Measured properties

[measured] TaB2: Knoop hardness = 2100 kgf/mm²
[measured] NaCl: Knoop hardness = 18.2 kgf/mm²